Reported measurements

| formula | magnetic anisotropy constant [MJ/m³], experimental |
|---|---|
| SmCo4B (K1, 4.2 K) | 24.3 |
| MgFe2O4 (spinel, K1, 298 K) | -0.004 |